composition, source, heat of fusion [kJ/mol]
K2O2, measured, 26
CdSb (orthorhombic), measured, 33
Al (99.999% purity), measured, 11
KNO3, measured, 9.9